Experiments find that ZrN (load 50 g) has a microindentation hardness of 1520 kgf/mm².

Experiment gives TiC (cubic (A1)) a microindentation hardness of 3200 kgf/mm².

Experiments find that Nb0.988O0.012 (H50, oxygen dissolved in Nb wire) has a microindentation hardness of 220 kgf/mm².

Experiment gives Hf (iodide-refined bar, from powder, less pure, average) a microindentation hardness of 244 kgf/mm².